Values from experiment

Mg0.7Zn0.2Mn0.1Fe1.5O4 (ceramic, 298 K) was studied experimentally, and its saturation magnetisation equals 0.3 T. As measured, Fe (polycrystal, saturation induction, high purity, peak value) is found to have a saturation magnetisation of 2.15 T. As measured, Ni0.55Zn0.55Fe1.9O4 (Fd-3m, ceramic, spinel, at 10 kOe, 1.86% porosity) is found to have a saturation magnetisation of 0.454 T. As measured, MnBi (0 K) is found to have a saturation magnetisation of 0.905 T. As measured, (Sm0.8Zr0.2)(Fe0.75Co0.25)11.5Ti0.5 (I4/mmm, ThMn12 type, alpha-Fe contribution removed, 298 K) is found to have a saturation magnetisation of 1.57 T. As measured, Fe2O3 (α, hematite, approximate, canted antiferromagnet, 298 K) is found to have a saturation magnetisation of 0.00314 T. As measured, Mn4N (film, epitaxial (100) film on MgO(001) or SrTiO3(001), c/a 0.99) is found to have a saturation magnetisation of 0.182 T. Lu3Fe5O12 (garnet, 295 K) was studied experimentally, and its saturation magnetisation equals 0.1815 T. As measured, Ni (saturation flux density, 99.8% purity, 300 K) is found to have a saturation magnetisation of 0.61 T. As measured, Fe (bcc, 0 K) is found to have a saturation magnetisation of 2.14 T. MgFe2O4 (spinel, 298 K) was studied experimentally, and its saturation magnetisation equals 0.151 T. As measured, Fe0.512Ni0.488 (nominal 50 wt% Ni, annealed) is found to have a saturation magnetisation of 1.6 T. As measured, Y3Fe5O12 (garnet, 298 K) is found to have a saturation magnetisation of 0.16 T. Fe (pure iron) was studied experimentally, and its saturation magnetisation equals 2.16 T. As measured, FeF3 (weak ferromagnetic moment, 300 K) is found to have a saturation magnetisation of 0.004 T. As measured, Mn5Ge3C0.6 (film, approximate, 15 nm epitaxial film on Ge(111), 5 K) is found to have a saturation magnetisation of 0.88 T.